{"formula": "Pt0.848Ir0.152", "source": "lab-measured", "melting point [°C]": 1821}